Experimental results

composition, source, cohesive energy [kJ/mol]
"Li (atomisation enthalpy at 298 K, from standard state, 298 K)", experimental, 161.5
"Fe (standard sublimation enthalpy, 298 K)", experimental, 415.5
"Am (atomization enthalpy at 298 K, not 0 K, 298 K)", experimental, 284
"Ca (standard enthalpy of atomization, 298 K)", experimental, 178
"Er (sublimation enthalpy at 25 C, 298 K)", experimental, 317.1
"Th (enthalpy of atomisation at 298.15 K, 298.15 K)", experimental, 598.3
"Nb (standard enthalpy of atomisation, 298 K)", experimental, 721
"Ta (enthalpy of atomisation, 298 K)", experimental, 781